Experimental results

BiNi (P63/mmc, B8_1) by measurement -> superconducting temperature 4.2 K
Tl2Ba2Ca2Cu3O10 (polycrystal, Tl 2-2-2-3, bulk transition) by measurement -> superconducting temperature 110 K